Reported measurements

Task: give the experimental result for Pt (polycrystal, wire).
Answer: Young's modulus 170 GPa

Task: give the experimental result for PbZr0.52Ti0.48O3 (film, mixed (110) and (111) texture, about 700 nm film on Pt/Ti/SiO2/Si).
Answer: Young's modulus 135.4 GPa

Q: What Young's modulus has been measured for Si (film, undoped LPCVD polysilicon, deposited at 580 °C, 2.1 μm thick)?
A: 175 GPa.

Task: give the experimental result for W.
Answer: Young's modulus 437.3 GPa

Q: What Young's modulus has been measured for MgO (ceramic, unreinforced matrix)?
A: 239.2 GPa.

Task: give the experimental result for TiNiSn (polycrystal, half-Heusler).
Answer: Young's modulus 171.6 GPa

Q: What Young's modulus has been measured for NaBr (Fm-3m, rock salt, along [110])?
A: 27.2 GPa.

Task: give the experimental result for Zr (P63/mmc, hcp).
Answer: Young's modulus 92.2 GPa